Laboratory data

formula & method & bulk modulus [GPa] \\
\hline
Ni3Al (γ') & experiment & 174.3 \\
NaBrO3 (cubic, Hill average of single-crystal constants, adiabatic, 298 K) & experiment & 29.96 \\
AlAs (F-43m) & experiment & 75.3 \\
LiBr (298 K) & experiment & 25.7 \\
TiO2 & experiment & 214 \\
Pr & experiment & 30.2 \\
MgCu2 (adiabatic, 298 K) & experiment & 87.99 \\
ZnS & experiment & 76.37 \\
Mg2SiO4 (polycrystal, β) & experiment & 163 \\
CdO (Fm-3m, monteponite, isothermal) & experiment & 148 \\
W (bcc, derived from measured single-crystal elastic constants, 298 K) & experiment & 300 \\
KCl (from single-crystal elastic constants, 295 K) & experiment & 18.2 \\
ZrSiO4 (zircon, adiabatic, nonmetamict, 298 K) & experiment & 227.9 \\
Nb (Im-3m, bcc) & experiment & 169 \\
NaBr (Fm-3m, NaCl structure, 298 K) & experiment & 20.64 \\
KBr0.385I0.615 (Fm-3m, rock salt, adiabatic, from single-crystal constants, 300 K) & experiment & 12.7 \\
Ti (isothermal, 300 K) & experiment & 106.4 \\
ZnS (F-43m, sphalerite) & experiment & 76.5 \\
Mg0.88Fe0.12SiO3 (Pnma, powder, perovskite, isothermal, K0' = 3.9, no pressure medium, 298 K) & experiment & 266 \\
CuInSe2 (I-42d, chalcopyrite) & experiment & 62 \\